Reported measurements

MnO (Fm-3m, rocksalt, 298 K) | experimental | elastic constant C44 79 GPa
Ru (P63/mmc, hcp, 923 K) | experimental | elastic constant C44 153.4 GPa
BeO (hexagonal, 298 K) | experimental | elastic constant C44 153 GPa
AgBr (Fm-3m, rock salt) | experimental | elastic constant C44 7.28 GPa
InP (298 K) | experimental | elastic constant C44 45.6 GPa
Cu0.99Ge0.01 | experimental | elastic constant C44 75 GPa
Mg2GeO4 (spinel, 298 K) | experimental | elastic constant C44 126 GPa
Cu0.682Al0.281Ni0.037 (bcc austenite β, 298 K) | experimental | elastic constant C44 95.9 GPa
RbI (Fm-3m, NaCl structure, adiabatic, 4.2 K) | experimental | elastic constant C44 2.92 GPa
InAs (300 K) | experimental | elastic constant C44 39.6 GPa
Tb (hexagonal, 298 K) | experimental | elastic constant C44 21.8 GPa
Fe0.83Ga0.17 | experimental | elastic constant C44 128 GPa
Al2O3 (298 K) | experimental | elastic constant C44 147.24 GPa
TlCl (cubic, 298 K) | experimental | elastic constant C44 7.69 GPa
Lu (P63/mmc, hcp, 77.2 K) | experimental | elastic constant C44 28.49 GPa
BaF2 (298 K) | experimental | elastic constant C44 25.7 GPa